Laboratory data

| formula | thermal conductivity [W/(m K)], experimental |
|---|---|
| W (373 K) | 150 |
| Yb0.47Fe0.38Co3.62Sb12.4 (Im-3, 2.2e+21 carriers per cm³, filled skutterudite, n-type, total, 300 K) | 2.66 |
| SiO2 (amorphous, silica glass, 300 K) | 1.38 |
| Ti1.008S2 (lattice part, in-plane direction of sample, in the basal plane, 660 K) | 1.8 |
| Re (polycrystal, 973.2 K) | 45 |
| TbB6 (ceramic, lattice part, total minus Wiedemann-Franz electronic part, hot-pressed, 298 K) | 2.5 |
| KAl2(AlSi3O10)(OH)2 (muscovite, typical value, natural mica, along normal to layers, 873.2 K) | 0.6 |
| Mo (80 K) | 210 |
| Mn2B | 6.6 |
| Ta (293 K) | 63 |
| Mg2Al4Si5O18 (ceramic, cordierite, 300 to 600 K) | 1.5 |
| Hg (rhombohedral, along c, 200 K) | 34.1 |